{"formula": "BiBr3", "source": "experimental", "heat of fusion [kJ/mol]": 20.6}
{"formula": "K (Im-3m, bcc)", "source": "experimental", "heat of fusion [kJ/mol]": 2.32}
{"formula": "NH4NO3 (solid)", "source": "experimental", "heat of fusion [kJ/mol]": 6.108}
{"formula": "BeO", "source": "experimental", "heat of fusion [kJ/mol]": 86}
{"formula": "AgNO3", "source": "experimental", "heat of fusion [kJ/mol]": 12.09}
{"formula": "PbTe (Fm-3m, altaite)", "source": "experimental", "heat of fusion [kJ/mol]": 57.3}
{"formula": "POCl3", "source": "experimental", "heat of fusion [kJ/mol]": 13.1}
{"formula": "BrF5 (solid)", "source": "experimental", "heat of fusion [kJ/mol]": 5.67}
{"formula": "Cr", "source": "experimental", "heat of fusion [kJ/mol]": 20.87}
{"formula": "GeO2", "source": "experimental", "heat of fusion [kJ/mol]": 12.6}
{"formula": "Hg (solid)", "source": "experimental", "heat of fusion [kJ/mol]": 2.372}
{"formula": "In (tetragonal)", "source": "experimental", "heat of fusion [kJ/mol]": 3.3}
{"formula": "BiCl3", "source": "experimental", "heat of fusion [kJ/mol]": 23.6}
{"formula": "BiCl3", "source": "experimental", "heat of fusion [kJ/mol]": 23.76}
{"formula": "W (bcc)", "source": "experimental", "heat of fusion [kJ/mol]": 50}
{"formula": "Th (beta, bcc)", "source": "experimental", "heat of fusion [kJ/mol]": 13.93}
{"formula": "U (Im-3m, γ, bcc)", "source": "experimental", "heat of fusion [kJ/mol]": 9.142}
{"formula": "CsNO3", "source": "experimental", "heat of fusion [kJ/mol]": 14.1}
{"formula": "FeCl2", "source": "experimental", "heat of fusion [kJ/mol]": 43.01}
{"formula": "ThO2", "source": "experimental", "heat of fusion [kJ/mol]": 89.6}
{"formula": "TeF4 (difference of sublimation and vaporisation enthalpies)", "source": "experimental", "heat of fusion [kJ/mol]": 26.58}
{"formula": "Te", "source": "experimental", "heat of fusion [kJ/mol]": 17.376}
{"formula": "Hg (α)", "source": "experimental", "heat of fusion [kJ/mol]": 2.295}
{"formula": "K2WO4", "source": "experimental", "heat of fusion [kJ/mol]": 31}